composition & method & Young's modulus [GPa] \\
\hline
Fe (99% Fe) & experiment & 210 \\
NaAlSi3O8 (albite, isotropic mean value for mineral) & experiment & 74.9 \\
C (amorphous, film, ta-C, tetrahedral amorphous carbon, sp3 fraction above 80%) & experiment & 800 \\
Al (99.5% purity) & experiment & 69 \\
Ti0.5Al0.5N (film, sputtered coating, approximate value, residual stress -1.5 GPa) & experiment & 450 \\
Cr (wire) & experiment & 290 \\
ZnS (CVD material) & experiment & 75 \\
SrF2 & experiment & 89 \\
Al (approximate representative value) & experiment & 70 \\
Ir (Fm-3m, fcc (A1), in tension) & experiment & 510 \\
ZnCu2 & experiment & 99.665 \\
SiC (α, whisker, tensile modulus along whisker axis) & experiment & 490 \\